Laboratory data

## LiCaAlF6 (P-31c, Ce-doped laser host)
Measured results
refractive index: 1.39

## LaB3O6 (at 589 nm, monoclinic, greatest principal value)
Measured results
refractive index: 1.798

## LiMn0.9Fe0.1PO4 (at 589 nm, lithiophilite, greatest principal value)
Measured results
refractive index: 1.682

## Ge (at 16000 nm)
Measured results
refractive index: 4

## BeAl2O4 (Pnma, at 589 nm, chrysoberyl, greatest principal value)
Measured results
refractive index: 1.757

## GaP (at 3390 nm, cubic -43m)
Measured results
refractive index: 3.02

## ZnO (P63mc, at 589 nm, zincite, least principal value)
Measured results
refractive index: 2.013

## Au (film, at 1000 nm, thin film deposited in vacuum)
Measured results
refractive index: 0.179